Reported measurements

As measured, Al2(PO4)(VO4)(H2O)8 (schoderite, monoclinic) is found to have a density of 1.92 g/cm³.
As measured, Ti3Al (α2) is found to have a density of 4.28 g/cm³.
CaCO3 (Pnma, aragonite, pure) was studied experimentally, and its density equals 2.947 g/cm³.
ZrN was studied experimentally, and its density equals 7.35 g/cm³.